Reported measurements

Na0.97K0.03NbO3 (powder, orthorhombic, direct allowed Tauc fit, UV-visible absorption) | experimental | optical gap 3.42 eV
Cu2O (nanocrystalline, about 4 nm crystallites, in heterostructure) | experimental | optical gap 2.14 eV
PbTe (Fm-3m, rock salt, infrared absorption) | experimental | optical gap 0.3 eV
Fe2O3 (R-3c, film, hematite, direct transition assumed, CVD film grown 10 cm from precursor, Tauc plot) | experimental | optical gap 2.31 eV
ZnSe (film, SILAR-grown, nanocrystalline, slightly Zn-rich) | experimental | optical gap 2.8 eV
AlAs (approximate value, 298 K) | experimental | optical gap 2.3 eV
C60 (fullerite, onset of bulk Frenkel exciton absorption, optical absorption, 4.2 K) | experimental | optical gap 1.81 eV
AlN (straight-line fit of absorption coefficient squared, optical absorption, 300 K) | experimental | optical gap 6.2 eV
Se (monoclinic, from half-maximum of photoconductivity, photoconductivity spectral response) | experimental | optical gap 2.4 eV
ZnO (P63mc, film, wurtzite, sol-gel, solution 1, preheated 300 C, annealed 800 C, optical transmittance) | experimental | optical gap 3.29 eV
ZrSe3 (P21/m, ZrSe3 type, optical absorption) | experimental | optical gap 1.2 eV
C60 (fcc, optical absorption edge) | experimental | optical gap 1.7 eV
TiO2 (amorphous, film, LPCVD, deposited at 200 C, optical absorption edge) | experimental | optical gap 3.44 eV
SnO2 (film, direct transition, magnetron sputtered at 450 C, optical absorption) | experimental | optical gap 4.13 eV
As2S3 (amorphous, optical absorption and photoconductivity) | experimental | optical gap 2.4 eV
IrP2 (298 K) | experimental | optical gap 1.1 eV
Sb2S3 | experimental | optical gap 1.7 eV
Si (amorphous, film, hydrogenated, 35% H2, glow discharge in silane) | experimental | optical gap 2.05 eV
ZrS2 (P-3m1, C6 (CdI2 type), 298 K) | experimental | optical gap 1.7 eV
TiO2 (film, anatase, sputtered, annealed at 700-800 C, optical absorption edge) | experimental | optical gap 3.65 eV
Si (amorphous, film, hydrogenated (a-Si:H), approximate) | experimental | optical gap 1.7 eV
TlI | experimental | optical gap 2.5 eV
Pb0.97Cd0.03Se (n-type, 1% Sb doped, FTIR absorption, 300 K) | experimental | optical gap 0.32 eV
Ga2O3 (R-3c, α, corundum, indirect gap assumed in fit, optical transmission) | experimental | optical gap 5.1 eV
SnO2 (film, 8e+17 carriers per cm³, undoped, hydrolysis-deposited) | experimental | optical gap 4.0 eV
ZnO (film, direct allowed, approximate, Tauc plot) | experimental | optical gap 3.28 eV
TiO2 (amorphous, film, indirect, anodic film grown below 3 V vs SCE, photoacoustic spectroscopy) | experimental | optical gap 2.6 eV
PbTe (Fm-3m, rock-salt, direct, 300 K) | experimental | optical gap 0.32 eV
Sn0.94Mg0.06O2 (P42/mnm, film, rutile, sputtered, annealed at 500 °C in air, nominal oxygen content, Tauc plot) | experimental | optical gap 4.15 eV
HfS3 (P21/m, ZrSe3 type, diffuse reflectance spectroscopy) | experimental | optical gap 1.95 eV
Na0.792K0.008Ba0.2Nb0.8Ti0.2O3 (ceramic, UV-visible) | experimental | optical gap 3.42 eV
Ge20Sb25S55 (amorphous, photon energy where absorption coefficient is 10^2 (cm-1 presumed), optical absorption edge, 92 K) | experimental | optical gap 1.55 eV